Laboratory data

MnSO4(H2O)7 | experimental | density 1.9 g/cm³
(NH4)2SO4 (mascagnite, listed as specific gravity) | experimental | density 1.8 g/cm³
Pu (ε, high-temperature phase) | experimental | density 17 g/cm³
Lu3Al5O12 (Sc-doped) | experimental | density 6.7 g/cm³
Mo | experimental | density 10 g/cm³
CsCdSmTe3 (orthorhombic, X-ray density) | experimental | density 5.7 g/cm³
MnCO3 (amorphous) | experimental | density 3.1 g/cm³
Al2O3 (P63/mmc, χ) | experimental | density 3.4 g/cm³
BaMg2Fe16O27 (W-type hexagonal ferrite) | experimental | density 5.1 g/cm³
Cr3Si (cubic, 298 K) | experimental | density 6.4 g/cm³
Na2S2O3(H2O)5 (298 K) | experimental | density 1.8 g/cm³
AgBr (Fm-3m, NaCl structure) | experimental | density 6.5 g/cm³